Experimental results

## Ti (polycrystal, commercially pure grade 1/2)
Lab-measured results
density: 4510 kg/m³